[measured] Al2O3 (R-3c, sapphire): elastic constant C24 = 23 GPa